{"formula": "ZrS2 (hexagonal)", "source": "experimental", "density [g/cm³]": 3.87}
{"formula": "La2.1Pb2Bi5.9S14 (orthorhombic, calculated from X-ray cell)", "source": "experimental", "density [g/cm³]": 6.553}
{"formula": "CaAl2Si7O18(H2O)7 (C2/m, stilbite)", "source": "experimental", "density [g/cm³]": 2.15}
{"formula": "CeLi2P2 (P-3m1, anti-Ce2O2S (La2O3) type)", "source": "experimental", "density [g/cm³]": 3.41}
{"formula": "Ca2SiO4 (powder, β)", "source": "experimental", "density [g/cm³]": 3.31}
{"formula": "Se (P3221, trigonal, polymeric chain, crystal density from unit cell)", "source": "experimental", "density [g/cm³]": 4.839}
{"formula": "TiO2 (rutile)", "source": "experimental", "density [g/cm³]": 4.3}
{"formula": "Ca5(PO4)3F (P63/m, apatite, specific gravity)", "source": "experimental", "density [g/cm³]": 3.21}
{"formula": "HgO (montroydite)", "source": "experimental", "density [g/cm³]": 11.14}
{"formula": "Tl4P2O7 (288 to 298 K)", "source": "experimental", "density [g/cm³]": 6.79}
{"formula": "SnO", "source": "experimental", "density [g/cm³]": 6.4}
{"formula": "Cu8GeS6 (theoretical density from X-ray cell)", "source": "experimental", "density [g/cm³]": 5.28}
{"formula": "CeN (theoretical density, cubic)", "source": "experimental", "density [g/cm³]": 8.09}
{"formula": "Zr0.9Y0.2O2.1 (cubic, 298 K)", "source": "experimental", "density [g/cm³]": 5.85}
{"formula": "CaAl2O4(H2O)10 (pseudo-hexagonal CAH10)", "source": "experimental", "density [g/cm³]": 1.72}
{"formula": "AlN (hexagonal, theoretical full density)", "source": "experimental", "density [g/cm³]": 3.26}